Reported measurements

formula	breakdown field (experimental) [MV/cm]
TiO2 (ceramic, 293 K)	0.04
SiO2 (amorphous)	8
AlN (ceramic, >99.5% pure)	0.1
SiO2 (amorphous, film, LPCVD from SiCl2H2 + N2O at 900 C)	10
Al2O3 (ceramic, 99.5% purity)	0.15
SiO2 (amorphous, film, reactively sputtered)	3
BaTiO3 (film, laser-ablated film 680 nm thick)	1
SiC (6H, along c)	2.5
Ta2O5 (film, film with permittivity 26)	4.2
Al2O3 (ceramic, 99.5% alumina, AC at 60 Hz)	0.087
NaCl (0.8:8000 us impulses, gold cathode, polished, annealed, mean, 293 K)	1.12
SiC (P63mc, 4H, approximate)	3.5